Researchers measured Cd (along c, 298 K) and found that its resistivity is 8.3 μΩ cm. When Pd (fcc, 293 K) is measured, the resistivity is 11 μΩ cm. When Pb (323 K) is measured, the resistivity is 23 μΩ cm. Researchers measured Ag0.798Pd0.202 (80 wt% Ag, 400 K) and found that its resistivity is 11 μΩ cm. When Rb (273.15 K) is measured, the resistivity is 12 μΩ cm. When (Ca80Al20)97.1Au2.9 (amorphous, metallic glass) is measured, the resistivity is 133 μΩ cm. When Ag0.983Pt0.017 (nominal composition, converted from wt%) is measured, the resistivity is 3.5 μΩ cm. Researchers measured Li (273 K) and found that its resistivity is 8.4 μΩ cm. Researchers measured Mo (2800 K) and found that its resistivity is 78 μΩ cm. Researchers measured Pu (polycrystal, γ, average of several samples, low-temperature end of phase range) and found that its resistivity is 115 μΩ cm. Researchers measured ZrSi (Pnma, B27) and found that its resistivity is 49 μΩ cm. When WSi2 is measured, the resistivity is 38 μΩ cm. Researchers measured Ag (Fm-3m, fcc, 295 K) and found that its resistivity is 1.6 μΩ cm. When Ga (295 K) is measured, the resistivity is 15 μΩ cm. Researchers measured Ag0.5968Pd0.4032 (273 K) and found that its resistivity is 21 μΩ cm. When Nb0.35Ti0.65 (arc-melted, cold rolled, annealed 70 h at 1000 C, water quenched, 300 K) is measured, the resistivity is 90 μΩ cm. When RuO2 (approximate value) is measured, the resistivity is 50 μΩ cm. Researchers measured Np (99 wt% purity, corrected for thermal expansion, 295 K) and found that its resistivity is 116 μΩ cm. Researchers measured Cu (electrical conductivity, high purity, 293 K) and found that its resistivity is 1.7 μΩ cm. When Al (printed as conductivity) is measured, the resistivity is 2.6 μΩ cm. When Au0.94Ga0.06 (polycrystal, annealed and quenched solid solution, 295 K) is measured, the resistivity is 14 μΩ cm. When Tl (ideal, residual resistivity subtracted, 295 K) is measured, the resistivity is 16 μΩ cm. When Ti5Si3 (hexagonal) is measured, the resistivity is 55 μΩ cm. Researchers measured Pd (fcc, 273 K) and found that its resistivity is 10 μΩ cm.